Laboratory data

Co3C (Fe3C type) | experimental | unit cell a = 4.483 Å, b = 5.033 Å, c = 6.731 Å
NdBa0.5Sr0.5Co2O5.49 (P4/mmm, powder, tetragonal double perovskite, 298 K) | experimental | unit cell a = 3.852 Å, c = 7.68 Å